Values from experiment

CdBr2 (hexagonal) by measurement -> heat capacity 76.7 J/(mol K)
Ho (hexagonal, 273 K) by measurement -> heat capacity 27 J/(mol K)
AlN (P63mc, ceramic, wurtzite, 298 K) by measurement -> heat capacity 31.2 J/(mol K)
Fe2O3 (R-3c, hematite, 298 K) by measurement -> heat capacity 105 J/(mol K)
Ni (mean specific heat) by measurement -> heat capacity 26.1 J/(mol K)
CaFe2O4 (298 K) by measurement -> heat capacity 150.2 J/(mol K)
CdI2 (298.16 K) by measurement -> heat capacity 77.76 J/(mol K)
FeSO4(H2O)7 (P21/c, melanterite, 298.15 K) by measurement -> heat capacity 394 J/(mol K)
NaNO3 (293 K) by measurement -> heat capacity 92.15 J/(mol K)
SiO2 (C2/c, coesite, 298 K) by measurement -> heat capacity 45.63 J/(mol K)
Zn (hot-rolled, 298 K) by measurement -> heat capacity 25.7 J/(mol K)
P by measurement -> heat capacity 23.82 J/(mol K)
Ca(OH)2 by measurement -> heat capacity 89 J/(mol K)
Mg2SiO4 (Pnma, forsterite, 298.15 K) by measurement -> heat capacity 118.61 J/(mol K)
Th3N4 (298 K) by measurement -> heat capacity 155.9 J/(mol K)
Au (Fm-3m, fcc) by measurement -> heat capacity 25.4 J/(mol K)
CaSiO3 (P-1, α (cyclowollastonite), 298.15 K) by measurement -> heat capacity 86.48 J/(mol K)
ZrSiO4 (I41/amd, zircon) by measurement -> heat capacity 101 J/(mol K)
Na2Te (Fm-3m, C1 type, 298.15 K) by measurement -> heat capacity 77.3 J/(mol K)
Sn (291 to 293 K) by measurement -> heat capacity 28.92 J/(mol K)
CaTiO3 (298 K) by measurement -> heat capacity 97.65 J/(mol K)
CaCl2(H2O)1 (298 K) by measurement -> heat capacity 109 J/(mol K)
Pb (mean over 0-100 C, 273 to 373 K) by measurement -> heat capacity 26.7 J/(mol K)
Fe0.947O (wustite, 298.15 K) by measurement -> heat capacity 48.1 J/(mol K)
SrSO4 (298.15 K) by measurement -> heat capacity 102 J/(mol K)
CuCl2 (α, 298 K) by measurement -> heat capacity 71.9 J/(mol K)
Cu2S (298 K) by measurement -> heat capacity 76.9 J/(mol K)
KAl2(AlSi3O10)(OH)2 (muscovite, 295 K) by measurement -> heat capacity 302 J/(mol K)
Na (293 K) by measurement -> heat capacity 27.52 J/(mol K)
AlF3 (298 K) by measurement -> heat capacity 75.1 J/(mol K)
SiO2 (low quartz (α), 298 K) by measurement -> heat capacity 44.59 J/(mol K)
BaCl2 by measurement -> heat capacity 75.14 J/(mol K)